Values from experiment

Sb (As type, for Sb-Sb) by measurement -> bond length 2.9 Å
VO (Fm-3m, rocksalt, for V-O) by measurement -> bond length 2.047 Å
OsF6 (intramolecular bond in molecular crystal, for Os-F) by measurement -> bond length 1.827 Å
BaSnF4 (tetragonal, fluorite-derived, shortest of three Ba-F distances, for Ba-F) by measurement -> bond length 2.626 Å
NaNiHP2O7 (shortest P-O distance, for P-O) by measurement -> bond length 1.497 Å
PtAs2 (Pa-3, pyrite type, for Pt-As) by measurement -> bond length 2.46 Å
YAs (Fm-3m, NaCl type (B1), for Y-As) by measurement -> bond length 2.89 Å
XeO3 (solid, for Xe-O) by measurement -> bond length 1.76 Å
Bi2GeO5 (mean over nearest 5 or 6 O, for Bi-O) by measurement -> bond length 2.35 Å
Na4P2O7(H2O)10 (average, bridging O, for P-O) by measurement -> bond length 1.61 Å
Th2(NO3)6(OH)2(H2O)8 (N-O(1), metal-coordinated oxygen of one nitrate, for N-O) by measurement -> bond length 1.28 Å
Gd2Cl3N (α, average distance, for Gd-N) by measurement -> bond length 2.27 Å
Nd (modified close-packed hexagonal, for Nd-Nd, 298 K) by measurement -> bond length 3.628 Å
La2O2S (P-3m1, powder, hexagonal, shorter of two La-O distances, for La-O) by measurement -> bond length 2.418 Å
Na4Sn2Ge4O12(OH)4 (P-1, shortest at Sn(1) site, for Sn-O) by measurement -> bond length 2.013 Å
Cs3Bi2Cl9 (P-3m1, trigonal high-temperature modification, shorter of two Bi-Cl distances in distorted octahedron, for Bi-Cl, 298 K) by measurement -> bond length 2.56 Å
Mo (bcc, for Mo-Mo) by measurement -> bond length 2.72 Å
LiSbF6 (for Sb-F) by measurement -> bond length 1.89 Å
K12Mo12Se56 (Cmc21, mean, for Mo-Mo) by measurement -> bond length 2.75 Å
RbI (for Rb-I, 300 K) by measurement -> bond length 3.6711 Å
CuSO4(H2O)5 (mean of six in MeO6 octahedron, for Cu-O) by measurement -> bond length 2.12 Å
YVO4 (I41/amd, zircon-type, for V-O) by measurement -> bond length 1.71 Å
Eu3O4 (CaFe2O4 type, Eu3+ site, octahedral, for Eu-O) by measurement -> bond length 2.34 Å
LiHg (Pm-3m, CsCl type, for Li-Hg) by measurement -> bond length 2.85 Å